Experimental results

composition	density (experimental) [g/cm³]
Ca4MgB12As2O28(H2O)18 (P21/c, teruggite)	2.149
Zn2AsO4(OH) (adamite, 288 K)	4.475
Mg5(CO3)4(OH)2(H2O)4 (P21/c, hydromagnesite)	2.236
NaNH4SO4(H2O)2 (P212121, lecontite, phase I, 298 K)	1.745